Reported measurements

formula, source, Vickers hardness [GPa]
"(Cr0.67Ti0.33)3AlC2 (polycrystal, hot-pressed bulk)", lab-measured, 5.6
"Rh (99.6% pure, vacuum annealed 1.5 h at 1600 C, 1073 K)", lab-measured, 0.68